{"formula": "CaMg(CO3)2 (R-3, dolomite, given as specific gravity)", "source": "experimental", "density [g/cm³]": 2.85}
{"formula": "Zn2AsO4OH (adamite)", "source": "experimental", "density [g/cm³]": 4.5}
{"formula": "P (α, 293 K)", "source": "experimental", "density [g/cm³]": 1.82}
{"formula": "Ag0.84Nd3GeS7 (hexagonal)", "source": "experimental", "density [g/cm³]": 5.245}
{"formula": "Pb2O (amorphous)", "source": "experimental", "density [g/cm³]": 8.34}
{"formula": "Si3N4 (ceramic, pressureless sintered)", "source": "experimental", "density [g/cm³]": 3.26}
{"formula": "ZnO", "source": "experimental", "density [g/cm³]": 5.61}
{"formula": "Na3AsO4(H2O)12", "source": "experimental", "density [g/cm³]": 1.752}